Measured properties

CdSe (hexagonal) was studied experimentally, and its zone-centre LO phonon equals 218 cm⁻¹.

As measured, ZnO (hexagonal) is found to have a zone-centre LO phonon of 591 cm⁻¹.

As measured, CdS (P63mc, wurtzite, E1, in the basal plane, 25 K) is found to have a zone-centre LO phonon of 307 cm⁻¹.

AlN (P63mc, wurtzite, E1) was studied experimentally, and its zone-centre LO phonon equals 910 cm⁻¹.